Measured properties

compound	transverse speed of sound (lab-measured) [m/s]
Be (P63/mmc, polycrystal, hcp)	8340
TeO2 (paratellurite, polarised along [1-10], slow shear, along [110])	616
Al (293 K)	3110
La1.6667Yb0.3333Zr2O7 (ceramic, trace second phase, about 98% dense)	3740
Fe3O4 (Fd-3m, magnetite, inverse spinel, isotropic average from single-crystal constants)	3410
Li (Im-3m, β (bcc, A2))	2820
TiSe2 (P-3m1, trigonal, along c)	1660
Ge (polarised along [001], along [100], 298 K)	3540